As measured, SrIr2 (Laves phase) is found to have a superconducting temperature of 5.7 K. UBe13 (Fm-3c, NaZn13 type, zero resistivity) was studied experimentally, and its superconducting temperature equals 0.85 K. As measured, NaC2 (graphite intercalation compound) is found to have a superconducting temperature of 5 K. Mo0.18U0.82 (γ-U) was studied experimentally, and its superconducting temperature equals 2.1 K. Ti0.92Mo0.05Al0.03 (martensite, annealed and quenched, transition midpoint) was studied experimentally, and its superconducting temperature equals 2.8 K. La1.85Sr0.15CuO4 (I4/mmm, K2NiF4 type) was studied experimentally, and its superconducting temperature equals 38 K. As measured, NbH0.05 (body-centred cubic) is found to have a superconducting temperature of 7.8 K. Li0.3Ti1.1S2 was studied experimentally, and its superconducting temperature equals 13 K. As measured, GdMo6Se8 (Chevrel (PbMo6S8 type)) is found to have a superconducting temperature of 5.6 K. As measured, YBa2Cu3O7 (film, 200 nm film on SrRuO3/LaNiO3/Ni tape) is found to have a superconducting temperature of 91 K. As measured, Hf0.075Ta0.075W0.075Ir0.075Re0.7 (I-43m, α-Mn type) is found to have a superconducting temperature of 4.5 K. As measured, Tl2Ba2Ca2Cu3O10 (ceramic, 2223, as-sintered in oxygen, nominal Tl1.7Ba2Ca2.3Cu3Oz, zero resistance) is found to have a superconducting temperature of 118 K. As measured, GdBaSrCu3O7 is found to have a superconducting temperature of 86 K. As measured, YBa2Cu3O7 (Pmmm, polycrystal, diamagnetic transition at 10 Oe, oxygen content 7-δ) is found to have a superconducting temperature of 94 K. As measured, Ba2Pt9B6 (Ba2/3Pt3B2 type, hexagonal) is found to have a superconducting temperature of 5.6 K. As measured, Nb0.5Ti0.5 (polycrystal, bcc, cold-worked 99.9%) is found to have a superconducting temperature of 10 K. As measured, Ti (natural isotopic composition) is found to have a superconducting temperature of 0.39 K. As measured, ErRh4B4 (re-entrant, normal again below about 0.9 K) is found to have a superconducting temperature of 8.7 K. As measured, Zr70Pd30 (amorphous) is found to have a superconducting temperature of 2.4 K. Tl (film, maximum reported for thin films) was studied experimentally, and its superconducting temperature equals 3.1 K. As measured, La0.1Ce0.3Pr0.3Nd0.1Sm0.2OBiS2 (LaOBiS2 type) is found to have a superconducting temperature of 3.7 K. La2CuO4 (as-grown with excess oxygen, transition midpoint, coexisting antiferromagnetic phase) was studied experimentally, and its superconducting temperature equals 33 K. As measured, OsW2 (D8_b (FeCr type)) is found to have a superconducting temperature of 3.8 K. LiFeAs (111-type) was studied experimentally, and its superconducting temperature equals 18 K. As measured, EuBa2Cu3O7 (film, zero-resistance endpoint, approximate, c-axis-oriented films over 100 nm thick on MgO) is found to have a superconducting temperature of 90 K. Tl0.5Pb0.5Sr2CaCu2O7 was studied experimentally, and its superconducting temperature equals 80 K. As measured, Ti0.1975Zr0.1975Nb0.1975Ta0.1975W0.21 (Im-3m, film, bcc) is found to have a superconducting temperature of 4.1 K. YBa2Cu3O7 (Y123, oxygen content 7-x) was studied experimentally, and its superconducting temperature equals 93 K. As measured, Tl0.5Pb0.5Sr2Ca2Cu3O9 (approximate) is found to have a superconducting temperature of 120 K. B4Rh4Tm (P42/nmc, tP18 (B4CeCo4 type)) was studied experimentally, and its superconducting temperature equals 9.8 K. As measured, Al (zero field, SRD1000 reference sample) is found to have a superconducting temperature of 1.2 K. As measured, Bi2Sr2CaCu2O8 (Bi-2212) is found to have a superconducting temperature of 86 K.